## Pb2Mn2Si2O9 (C2221, at 589 nm, kentrolite, least principal value)
Lab-measured results
refractive index: 2.1

## NaCl (Ag-activated)
Lab-measured results
refractive index: 1.54

## CsBr (at 1000 nm, cubic)
Lab-measured results
refractive index: 1.6784

## AgCN (R3m, at 589 nm, trigonal, in the basal plane)
Lab-measured results
refractive index: 1.685

## K2Pt(NO2)2Br2(H2O) (at 589 nm, middle principal value, 298 K)
Lab-measured results
refractive index: 1.6684

## SrSO4 (at 589 nm, celestite, natural gem, Madagascar, least principal value)
Lab-measured results
refractive index: 1.619

## Al2O3 (at 265.2 nm, sapphire, in the basal plane, 297 K)
Lab-measured results
refractive index: 1.8336

## HfO2 (film, at 350 nm)
Lab-measured results
refractive index: 2.088

## Sr (at 404.6 nm, in vacuum)
Lab-measured results
refractive index: 0.55

## PbTeO3 (at 589 nm, plumbotellurite, least principal value)
Lab-measured results
refractive index: 2.19

## Ca3Al7(SiO4)3(PO4)4(OH)3(H2O)16.5 (at 589 nm, perhamite)
Lab-measured results
refractive index: 1.564

## CaLiAl3BeSi2O10(OH)2 (at 589 nm, bityite, greatest principal value)
Lab-measured results
refractive index: 1.661